Values from experiment

## CrCsHP3O10
Experimental results
unit cell: a = 11.742 Å, b = 4.975 Å, c = 8.86 Å

## KAlSi3O8 (high sanidine, monoclinic)
Experimental results
unit cell: a = 8.615 Å, b = 13.031 Å, c = 7.177 Å

## Ho3Co11B4 (P6/mmm, Ce3Co11B4 type, 298 K)
Experimental results
unit cell: c = 9.84 Å

## FeCr2O4 (Fd-3m, spinel)
Experimental results
unit cell: a = 8.36 Å